Values from experiment

Researchers measured ZrO2 (film, donor, nanocrystalline Sc-stabilised zirconia, for Sc-oxygen vacancy complex) and found that its defect level below the conduction band is 0.9 eV. When Si (acceptor, for Mn-Au pair) is measured, the defect level below the conduction band is 0.24 eV. Researchers measured Si (acceptor, for Tc) and found that its defect level below the conduction band is 0.07 eV. When SnO2 (P42/mnm, rutile, donor, shallow level, for O vacancy) is measured, the defect level below the conduction band is 0.03 eV.